Task: give the experimental result for Au0.504Ag0.496 (approximate value, 273 K).
Answer: thermal conductivity 61 W/(m K)

Task: give the experimental result for Ni3Al (lattice part, derived from measured conductivity and resistivity of 24 and 25 at.% Al samples, 300 K).
Answer: thermal conductivity 7.5 W/(m K)